Values from experiment

[experimental] ZrNiSn (F-43m, half-Heusler, annealed one week, 298 K): thermal conductivity = 17.2 W/(m K)
[experimental] Bi2TeSe2 (total, n-type, conductivity 830 S/cm): thermal conductivity = 1.45 W/(m K)
[experimental] Tl0.5Co4Sb11.5Sn0.5 (filled skutterudite, lattice part, 298 K): thermal conductivity = 2.3 W/(m K)
[experimental] Cu: thermal conductivity = 419 W/(m K)
[experimental] SiC (particulate reinforcement): thermal conductivity = 120 W/(m K)
[experimental] AlN (film, cross-plane, 167 nm thick film, 300 K): thermal conductivity = 130 W/(m K)
[experimental] Rh (100 K): thermal conductivity = 185 W/(m K)
[experimental] UN (Fm-3m, fcc, rock-salt type): thermal conductivity = 13 W/(m K)
[experimental] InAs (298 K): thermal conductivity = 23 W/(m K)
[experimental] Be (commercial-purity grade S-200F): thermal conductivity = 216 W/(m K)
[experimental] Ti (commercial purity, 293 K): thermal conductivity = 16.33 W/(m K)
[experimental] Rb (100 K): thermal conductivity = 60 W/(m K)